Reported measurements

formula & method & elastic constant C44 [GPa] \\
\hline
Al (fcc) & experiment & 28 \\
SrF2 (Fm-3m, fluorite, 77 K) & experiment & 33 \\
Eu8Ga16Ge30 (298 K) & experiment & 35 \\
Sn (I41/amd, β-Sn (white), 300 K) & experiment & 22 \\
Cu3Au (fcc, 298 K) & experiment & 66 \\
Re (P63/mmc, hcp, 298 K) & experiment & 162 \\
BeO & experiment & 148 \\
SiC (hexagonal, 298 K) & experiment & 168 \\